Task: give the experimental result for CaCO3 (R-3c, calcite, 298 K).
Answer: elastic constant C14 -20.3 GPa

Task: give the experimental result for Te (trigonal, constant electric field).
Answer: elastic constant C14 12.4 GPa